Experiment gives MnBr2 a bulk modulus of 18.7 GPa.